[lab-measured] Ca (Im-3m, β, bcc, high-temperature phase, above 443 C): unit cell = a = 4.48 Å
[lab-measured] NaB5O6(OH)4(H2O)3 (sborgite): unit cell = a = 11.119 Å, b = 16.474 Å, c = 13.576 Å
[lab-measured] LiZnN (cubic fluorite-like): unit cell = a = 4.877 Å
[lab-measured] YBa2(Cu0.99Ni0.01)3O7 (orthorhombic, oxygen content nominal, d about 0): unit cell = a = 3.803 Å, b = 3.883 Å, c = 11.649 Å
[lab-measured] TiTe2: unit cell = a = 3.782 Å, c = 6.552 Å
[lab-measured] Sb2Te3 (R-3m, tetradymite structure): unit cell = a = 4.262 Å, c = 30.45 Å
[lab-measured] YBa1.5La0.5Cu2.5Ni0.5O7.25 (powder, orthorhombic): unit cell = a = 3.837 Å, b = 3.879 Å, c = 11.642 Å
[lab-measured] Th(PO4)(OH): unit cell = a = 7.139 Å, b = 9.264 Å, c = 12.526 Å